Values from experiment

Measurements on Cs3Sb2Br9 (trigonal) yield a band gap of 2.36 eV.
By experiment, one obtains for GaAs0.88Sb0.12 (direct, 300 K) a band gap of 1.15 eV.
By experiment, one obtains for Li2CdSnSe4 (orthorhombic) a band gap of 2.2 eV.
Measurements on AgGaO2 (α, delafossite) yield a band gap of 2.38 eV.
By experiment, one obtains for C (Fd-3m, diamond, indirect, 4 K) a band gap of 5.49 eV.
Measurements on CdSiAs2 yield a band gap of 1.55 eV.
By experiment, one obtains for AlSb (indirect, 77 K) a band gap of 1.65 eV.
Measurements on ZnS (hexagonal, direct, 0 K) yield a band gap of 3.91 eV.